Measured properties

CaZr4P6O24 (NaZr2P3O12 (NZP) type, along c) | experimental | linear thermal expansion coefficient 9.9 10⁻⁶/K
Th0.7Eu0.3O1.85 (293 to 1473 K) | experimental | linear thermal expansion coefficient 8.81 10⁻⁶/K
VN (porosity 4.5%, 293 to 1373 K) | experimental | linear thermal expansion coefficient 8.1 10⁻⁶/K
Li (298 K) | experimental | linear thermal expansion coefficient 45 10⁻⁶/K